Values from experiment

According to lab measurements, Ar (Fm-3m, fcc) has a heat of fusion of 1.12 kJ/mol.
In the laboratory, Cl2 (solid) shows a heat of fusion of 6.406 kJ/mol.
According to lab measurements, NaNO3 has a heat of fusion of 15.7 kJ/mol.
According to lab measurements, Pt has a heat of fusion of 22.3 kJ/mol.
In the laboratory, ZnP2 shows a heat of fusion of 93.3 kJ/mol.
In the laboratory, Al shows a heat of fusion of 10 kJ/mol.
According to lab measurements, Ti has a heat of fusion of 15.4 kJ/mol.
In the laboratory, Ti (Im-3m, β (bcc, A2)) shows a heat of fusion of 14.146 kJ/mol.
According to lab measurements, LiOH (SnO type) has a heat of fusion of 21 kJ/mol.
According to lab measurements, LiH (under hydrogen pressure) has a heat of fusion of 21.92 kJ/mol.
In the laboratory, Mg shows a heat of fusion of 9.029 kJ/mol.
According to lab measurements, CoSi2 has a heat of fusion of 100 kJ/mol.
In the laboratory, KBr shows a heat of fusion of 25.5 kJ/mol.
In the laboratory, Sb shows a heat of fusion of 19.54 kJ/mol.
In the laboratory, MgSO4 shows a heat of fusion of 14.6 kJ/mol.
In the laboratory, Na3AlF6 (β) shows a heat of fusion of 115.6 kJ/mol.
According to lab measurements, S (monoclinic) has a heat of fusion of 1.727 kJ/mol.
In the laboratory, MgSO4 shows a heat of fusion of 15 kJ/mol.
According to lab measurements, PbO has a heat of fusion of 26 kJ/mol.
In the laboratory, Co (β (fcc)) shows a heat of fusion of 16.192 kJ/mol.
According to lab measurements, N2O (solid) has a heat of fusion of 6.544 kJ/mol.
In the laboratory, MgSiO3 (at 1850 K) shows a heat of fusion of 75.3 kJ/mol.
In the laboratory, Rh shows a heat of fusion of 26.59 kJ/mol.
In the laboratory, MnCl2 (trigonal) shows a heat of fusion of 37.53 kJ/mol.